Experimental results

Task: give the experimental result for Rb2Sn2O3 (shortest bond at three-coordinate Sn(II), for Sn-O).
Answer: bond length 2 Å